Reported measurements

DyFeO3 (orthoferrite, ordering of Dy sublattice, approximate) | lab-measured | Néel temperature 4.5 K
Sr2HoRuO6 (double perovskite) | lab-measured | Néel temperature 36 K
TbSb (powder, cubic) | lab-measured | Néel temperature 16.5 K
Tb (antiferromagnetic to paramagnetic transition) | lab-measured | Néel temperature 230 K